CaCO3 (R-3c, calcite, theoretical (ideal crystal) density) by measurement -> density 2.71 g/cm³
Be3Al2Si6O18 (298 K) by measurement -> density 2.64 g/cm³
SiO2 (crystalline silica) by measurement -> density 2.65 g/cm³
AgCNO (R-3, trigonal, X-ray density) by measurement -> density 3.796 g/cm³
ThSiTe (powder, tetragonal, calculated from X-ray cell) by measurement -> density 8.07 g/cm³
Ag3AsS3 (proustite, pure) by measurement -> density 5.57 g/cm³
MnWO4 (monoclinic) by measurement -> density 7.135 g/cm³
Ag6Mo10O33 (P-1, X-ray density) by measurement -> density 5.26 g/cm³